LaTaON2's band gap is around 2.0 eV. What is the band gap of Ti3N4? It is 0.93 eV.